compound, source, heat capacity [J/(mol K)]
"Ag2Se (α, read from a figure, 298.15 K)", measured, 83.68
"BaCrO4 (Pnma, 298 K)", measured, 120.2
RbBr (298 K), measured, 52.84
"Be (mean over 0-100 C, 273 to 373 K)", measured, 18.5
"C (Fd-3m, diamond, 298 K)", measured, 6.48
"Nb (polycrystal, bcc, 99.97 wt%, recrystallized)", measured, 24.9
"Nb (mean over 0-100 C, 273 to 373 K)", measured, 25.1
MnO2 (298 K), measured, 54.14
"Sb (mean over 0 to 100 C, 273 to 373 K)", measured, 25.6
"Cu2O (mean over range, 273 to 373 K)", measured, 66.6
"Cd (hcp, 293 K)", measured, 25.9
"Te (crystalline, mean over the temperature range, 288 to 373 K)", measured, 25.8
"Al (mean over range, 273 to 373 K)", measured, 24.3
MgZn2 (298 K), measured, 74.1
"H3PO4 (P21/c, 298 K)", measured, 106.1
Sr(NO3)2 (305 K), measured, 161
"Co (P63/mmc, hexagonal close-packed (ε), 298 K)", measured, 24.81
CrN (298 K), measured, 52.3
GeO2, measured, 50
"ZnTe (from fit to measured heat capacities, 298 K)", measured, 49.48
Fe (293 K), measured, 26.4
NH4Al(SO4)2(H2O)12, measured, 773.2
Cu (293 K), measured, 24.3
NaNO3 (273 K), measured, 87.95